composition, source, unit cell
TbB4 (tetragonal), measured, a = 7.13 Å
"Ni44Co6Mn40Sn10 (Fm-3m, L2_1 austenite)", measured, a = 5.99 Å
"Ag2Te (silver telluride I, cubic)", measured, a = 5.29 Å
Ba0.29Sr0.71Nb2O6 (monoclinic), measured, "a = 11 Å, b = 7.75 Å, c = 5.67 Å"
Mo2As3, measured, "a = 13.36 Å, b = 3.23 Å, c = 9.64 Å"
"AuCu (P4/mmm, L1_0)", measured, "a = 3.97 Å, c = 3.67 Å"
"Cu0.2Cd0.2Zn0.6Al2O4 (Fd-3m, powder, spinel)", measured, a = 8.14 Å
"LaCo4B (P6/mmm, CeCo4B type, 298 K)", measured, c = 6.86 Å
Ti(HPO4)2(H2O) (α), measured, "a = 8.64 Å, b = 5.01 Å, c = 16.2 Å"
"Pr1.11Fe4B4 (commensurate superstructure cell, 298 K)", measured, c = 74.21 Å
"Mg2SiO4 (olivine, natural crystal, about 10% Fe for Mg)", measured, "a = 4.76 Å, b = 10.22 Å, c = 5.99 Å"
"KAl(SeO4)2(H2O)12 (Pa-3, α-alum)", measured, a = 12.35 Å
"MnCo0.98Cu0.02Si (polycrystal, TiNiSi type, 298 K)", measured, "a = 5.85 Å, b = 3.68 Å, c = 6.85 Å"
"NaAl11O17 (β-alumina, nominal formula, actual material Na-rich)", measured, "a = 5.59 Å, c = 22.53 Å"
"Al72.9Ni10.4Co16.7 (decagonal quasicrystal, basic Co-rich, rounded period along tenfold axis, along c)", measured, c = 8 Å
"YCu3Mn4O12 (Im-3, CaCu3Mn4O12 type)", measured, a = 7.25 Å
"In2Te3 (α, sphalerite)", measured, a = 18.49 Å
Pb13Sb7S23 (meneghinite), measured, a = 11.29 Å
"GdFe2 (Fd-3m, MgCu2 type)", measured, a = 7.39 Å
"CdCNi3 (Pm-3m, cubic anti-perovskite)", measured, a = 3.84 Å
"Zn0.99Ti0.01O (P63mc, powder, wurtzite, nominal composition)", measured, c = 5.21 Å
SnO (tetragonal), measured, "a = 3.8 Å, c = 4.84 Å"
"Pb (Fm-3m, fcc, 298 K)", measured, a = 4.95 Å
"GdRh2 (Fd-3m, C15 Cu2Mg type)", measured, a = 7.51 Å
CdHo4S7 (monoclinic), measured, "a = 12.6 Å, b = 3.8 Å, c = 11.35 Å"
"PdH0.6 (β, approximate H content, β-phase boundary, 298 K)", measured, a = 4.03 Å
"LiNi0.5Mn0.5O2 (R-3m, layered R-3m)", measured, "a = 2.89 Å, c = 14.29 Å"
Sm12Ga4Sb23 (orthorhombic), measured, "a = 4.21 Å, b = 19.12 Å, c = 26.1 Å"
"PbTiO3 (tetragonal perovskite, 298 K)", measured, "a = 3.9 Å, c = 4.15 Å"
"KEu(SO4)2 (powder, triclinic)", measured, "a = 6.88 Å, b = 5.35 Å, c = 8.94 Å"
"CdSiP2 (I-42d, chalcopyrite, 298 K)", measured, "a = 5.68 Å, c = 10.43 Å"
"NdMn2Ge1.6Si0.4 (powder, 465 K)", measured, "a = 4.08 Å, c = 10.88 Å"